Researchers measured Zr0.82Y0.18O1.91 (cubic, for Zr-O) and found that its bond length is 2.15 Å.
Researchers measured Tl5Te3 (tetragonal, octahedral Tl1 site, apical distance, for Tl-Te) and found that its bond length is 3.15 Å.
When (As2O2)(SO4) (bridging oxygen, for S-O) is measured, the bond length is 1.51 Å.
When AsOCl3 (axial, dimer in solid, for As-Cl) is measured, the bond length is 2.18 Å.
When Li2(Si0.25Ge0.75)2O5 (mean over LiO4 tetrahedron, for Li-O) is measured, the bond length is 1.94 Å.
When Kr (solid, for Kr-Kr) is measured, the bond length is 3.992 Å.
When BaIrO3 (C2/m, 9R, Ir3-Ir4 in face-sharing octahedra, refined composition BaIrO2.94, for Ir-Ir) is measured, the bond length is 2.627 Å.
Researchers measured NaI (for Na-I) and found that its bond length is 3.236 Å.
When SnMo5O8 (P21/c, shortest of several distances, for Mo-O) is measured, the bond length is 1.95 Å.
Researchers measured Ca19MgNa2(PO4)14 (R3c, powder, mean over 6-coordinated Na site, for Na-O) and found that its bond length is 2.6745 Å.
Researchers measured Cu3PS2.36Se1.64 (P to mixed chalcogen site 3, for P-(S,Se)) and found that its bond length is 2.181 Å.
Researchers measured Gd (P63/mmc, hcp, for Gd-Gd, 298 K) and found that its bond length is 3.55 Å.
Researchers measured CsNb4Br11 (average of peripheral cluster bonds, for Nb-Nb) and found that its bond length is 3.05 Å.
Researchers measured LiAlSiO4 (β-eucryptite, average apparent distance, for Al-O, 1040 K) and found that its bond length is 1.722 Å.
When ZnFe(SO4)2(OH)(H2O)4 (chaidamuite, mean over second FeO6 octahedron, for Fe-O) is measured, the bond length is 2.011 Å.
Researchers measured NiCl2(H2O)6 (water H2O(2), H bonded to O, for O-H) and found that its bond length is 0.96 Å.
Researchers measured BPO4 (for P-O) and found that its bond length is 1.54 Å.
Researchers measured KZnF3 (perovskite, for K-Zn) and found that its bond length is 3.52 Å.
Researchers measured BaCuSi2O6 (four square planar bonds, for Cu-O) and found that its bond length is 1.926 Å.
Researchers measured Rb2Pt(CN)4Cl0.3(H2O)3 (one of two inequivalent chain spacings, for Pt-Pt) and found that its bond length is 2.92 Å.
When Ti (Im-3m, β, bcc, for Ti-Ti) is measured, the bond length is 2.875 Å.
When Fe2TiO4 (Fd-3m, spinel, tetrahedral A site, for Fe-O) is measured, the bond length is 2.011 Å.
When HfSe2 (CdX2 type (layered), for Hf-Se) is measured, the bond length is 2.66 Å.
Researchers measured KTcO4 (scheelite, for Tc-O) and found that its bond length is 1.711 Å.